Values from experiment

Experiments find that F2O2 (solid, triple point) has a melting point of -164 °C.

Experiment gives Ce a melting point of 785 °C.

Experiment gives Dy2O3 a melting point of 2340 °C.

Experiments find that Na3RbHg2Ge2S8 (orthorhombic, congruent) has a melting point of 444 °C.

Experiments find that NaBr has a melting point of 766 °C.

Experiments find that ZrO2 (Fm-3m, cubic fluorite, approximate) has a melting point of 2680 °C.

Experiment gives Co2Al5 (incongruent) a melting point of 1180 °C.

Experiment gives GeCl4 a melting point of -51 °C.

Experiments find that NH4Al(SO4)2(H2O)12 (tschermigite) has a melting point of 94 °C.

Experiments find that SO2 has a melting point of -79 °C.

Experiments find that HgTe has a melting point of 667 °C.

Experiments find that Pt (99.9% pure, listed as solidus) has a melting point of 1770 °C.

Experiments find that LiCl has a melting point of 615 °C.

Experiment gives BaB2O4 a melting point of 1100 °C.

Experiment gives Cs2CrO4 a melting point of 982 °C.

Experiments find that PbMoO4 (wulfenite) has a melting point of 1060 °C.